Laboratory data

By experiment, one obtains for Sr2CoO4 (film, K2NiF4 type) a Curie temperature of 250 K. Measurements on Co2FeGe (Fm-3m, L2_1) yield a Curie temperature of 1100 K. By experiment, one obtains for FeCr2S4 (spinel) a Curie temperature of 165 K. Measurements on Co2HfSn (Fm-3m, L2_1) yield a Curie temperature of 394 K. By experiment, one obtains for TmFe10Si2 (I4/mmm, ThMn12 type) a Curie temperature of 546 K. Measurements on FeNiP (approximate) yield a Curie temperature of 60 K. By experiment, one obtains for Fe3Sn2 (R-3m, rhombohedral) a Curie temperature of 657 K. Measurements on Fe0.6Si0.4 (amorphous, film) yield a Curie temperature of 350 K. By experiment, one obtains for YFe2 (crystalline, not amorphous) a Curie temperature of 535 K. Measurements on Pd0.93Gd0.07 yield a Curie temperature of 3.4 K. Measurements on Ni0.7Zn0.3Fe2O4 (polycrystal) yield a Curie temperature of 688 K. Measurements on La2NiMnO6 (approximate value) yield a Curie temperature of 300 K. By experiment, one obtains for Nd5Fe18B18 (Pccn, η, orthorhombic Nowotny phase) a Curie temperature of 13 K. Measurements on La0.6Bi0.4MnO3 (Pnma, polycrystal, orthorhombic perovskite) yield a Curie temperature of 103 K. By experiment, one obtains for Gd3Fe5O12 (Ia-3d, garnet) a Curie temperature of 564 K. By experiment, one obtains for Co23Hf6 (Fm-3m, Th6Mn23 type) a Curie temperature of 499 K.